Experimental results

[measured] KAl3Si3O10(OH)2 (muscovite): longitudinal speed of sound = 5.88 km/s
[measured] ZnS (hexagonal, along [100], 293 K): longitudinal speed of sound = 5.512 km/s
[measured] ZrSiO4 (zircon, metamict, metamict (radiation-damaged), Hill average from single-crystal elastic constants, 298 K): longitudinal speed of sound = 8.308 km/s
[measured] W (isotropic material): longitudinal speed of sound = 5.2 km/s